{"formula": "(ZrO2)0.98(Y2O3)0.02 (ceramic, pulsed current sintered 1500 C 6 min, 99.3% dense, minor Al2O3)", "source": "lab-measured", "Vickers hardness [GPa]": 12}
{"formula": "NaCl (Fm-3m, NaCl structure, 298 K)", "source": "lab-measured", "Vickers hardness [GPa]": 0.22}
{"formula": "YbAl3 (polycrystal, hot-pressed)", "source": "lab-measured", "Vickers hardness [GPa]": 4.8}
{"formula": "Nb2SnC (polycrystal, 211 MAX phase, load 10 N)", "source": "lab-measured", "Vickers hardness [GPa]": 3.8}
{"formula": "TaC0.83 (Fm-3m, B1, approximate maximum, composition TaC0.81-0.84)", "source": "lab-measured", "Vickers hardness [GPa]": 29}
{"formula": "Al2O3 (R-3c, ceramic, corundum, high alumina, >99.7% pure, 3.6 um grains)", "source": "lab-measured", "Vickers hardness [GPa]": 24}
{"formula": "GaN (load 2 N, 298 K)", "source": "lab-measured", "Vickers hardness [GPa]": 12}
{"formula": "B (R-3m, β-rhombohedral)", "source": "lab-measured", "Vickers hardness [GPa]": 49}
{"formula": "WNbMoTaV (bcc, 298 K)", "source": "lab-measured", "Vickers hardness [GPa]": 5.2}
{"formula": "ZrO2 (ceramic, tetragonal, Y2O3-stabilised)", "source": "lab-measured", "Vickers hardness [GPa]": 12}
{"formula": "(ZrO2)0.97(Y2O3)0.03 (ceramic, tetragonal, grain size 5 um, 0.13-0.33% porosity, 295 K)", "source": "lab-measured", "Vickers hardness [GPa]": 11}
{"formula": "ZrSi2 (orthorhombic)", "source": "lab-measured", "Vickers hardness [GPa]": 10}
{"formula": "Si3N4 (ceramic, gas pressure sintered with alumina and yttria additions, glassy grain boundary phase, 298 K)", "source": "lab-measured", "Vickers hardness [GPa]": 14}
{"formula": "SiC (microhardness at 1 N load)", "source": "lab-measured", "Vickers hardness [GPa]": 30}
{"formula": "Al2O3 (ceramic, 98% dense, 1.48 um grains)", "source": "lab-measured", "Vickers hardness [GPa]": 20}
{"formula": "Ca5(PO4)3F (apatite)", "source": "lab-measured", "Vickers hardness [GPa]": 6.5}